formula, source, work function [eV]
Fe (value at 0 K), experimental, 4.5
"ZrO2 (apparent (Richardson) work function, 1400 to 1700 K)", experimental, 4.11
"Sc (film, polycrystalline)", experimental, 3.5
"GeTe (2e+20 carriers per cm³, p-type, from Al-Al2O3-GeTe junction)", experimental, 4.8
Co, experimental, 4.55
Al (approximate), experimental, 4.3
"Pt ((100) face, hex reconstructed surface)", experimental, 5.8
K, experimental, 2.2